Laboratory data

Measurements on Al2O3 (γ) yield a density of 3.42 g/cm³.
By experiment, one obtains for RhSb2 a density of 8.89 g/cm³.
Measurements on Na2CO3(H2O)10 (monoclinic) yield a density of 1.46 g/cm³.
By experiment, one obtains for Be3Al2Si6O18 (P6/mcc, beryl, natural emerald (Borbur, Colombia), Cr-bearing) a density of 2.704 g/cm³.